Measured properties

By experiment, one obtains for FeAl2O4 (Fd-3m, hercynite, spinel, 298 K) an elastic constant C11 of 266 GPa.

By experiment, one obtains for C (Fd-3m, diamond, isotopically enriched, 99.2% 13C) an elastic constant C11 of 1079.2 GPa.